## PbF2 (β (cubic), fluorine motion, doped with 0.02-0.12 wt% NaF, for F, 223 to 433 K)
Experimental results
activation energy of diffusion: 0.27 eV

## Si (for As, 1173 to 1523 K)
Experimental results
activation energy of diffusion: 4.1 eV

## TiCuH0.94 (tetragonal, for H, 360 to 560 K)
Experimental results
activation energy of diffusion: 0.87 eV

## Si (for Al)
Experimental results
activation energy of diffusion: 3.4 eV

## Cr2O3 (polycrystal, for O, 1373 to 1723 K)
Experimental results
activation energy of diffusion: 4.4 eV

## Si (for Si, 1373 to 1673 K)
Experimental results
activation energy of diffusion: 5.1 eV

## Si (neutral-vacancy component of diffusivity, for As)
Experimental results
activation energy of diffusion: 3.4 eV

## Ge (for Al, 827 to 1178 K)
Experimental results
activation energy of diffusion: 3.5 eV

## ZnSe (for Zn)
Experimental results
activation energy of diffusion: 3 eV

## NiO (approximate value, lattice diffusion, for Ni)
Experimental results
activation energy of diffusion: 2.5 eV

## Ge (for H)
Experimental results
activation energy of diffusion: 0.38 eV

## Fe0.745Al0.255 (Im-3m, A2, for Fe)
Experimental results
activation energy of diffusion: 2.3 eV

## Hg0.8Cd0.2Te (slow component, independent of Hg pressure, for Hg, 623 to 773 K)
Experimental results
activation energy of diffusion: 1.7 eV

## SiO2 (for O, 1198 to 1498 K)
Experimental results
activation energy of diffusion: 3.1 eV

## W (for W)
Experimental results
activation energy of diffusion: 5.9 eV

## Si0.47Ge0.53 (for Sn)
Experimental results
activation energy of diffusion: 3.9 eV

## Ag (dilute impurity diffusion, for Sn)
Experimental results
activation energy of diffusion: 1.7 eV

## Zr0.85Ca0.15O1.85 (for Ca)
Experimental results
activation energy of diffusion: 4.4 eV

## Fe (γ (fcc), for C)
Experimental results
activation energy of diffusion: 1.5 eV

## Fe (α, dilute, for C)
Experimental results
activation energy of diffusion: 0.87 eV

## Cu (at 0.78-0.99 of melting point, for Ag)
Experimental results
activation energy of diffusion: 2 eV

## Pt (Fm-3m, fcc, first term of two-exponential fit, for Pt, 773 to 1998 K)
Experimental results
activation energy of diffusion: 2.6 eV

## LiNbO3 (effective, proton exchange in pyrophosphoric acid, for H, along c)
Experimental results
activation energy of diffusion: 0.98 eV

## CaMgSi2O6 (diopside, QFM oxygen buffer, for Yb, in the basal plane)
Experimental results
activation energy of diffusion: 4.3 eV

## Ge (intrinsic diffusion, for P, 873 to 1193 K)
Experimental results
activation energy of diffusion: 2.9 eV

## AgI (powder, β, pressed powder, for Ag, 293 to 418 K)
Experimental results
activation energy of diffusion: 0.62 eV

## InSb (average D at low Zn concentration, for Zn)
Experimental results
activation energy of diffusion: 0.7 eV

## LiNbO3 (for Yb, along a, 1203 to 1403 K)
Experimental results
activation energy of diffusion: 1.6 eV

## Re (for C, 1573 to 2073 K)
Experimental results
activation energy of diffusion: 2.3 eV

## CsI (Pm-3m, CsCl structure, for I, 683 to 813 K)
Experimental results
activation energy of diffusion: 1.4 eV

## Cu (for Cu)
Experimental results
activation energy of diffusion: 2.1 eV

## CaSiO3 (high-temperature modification (α), for Ca)
Experimental results
activation energy of diffusion: 4.9 eV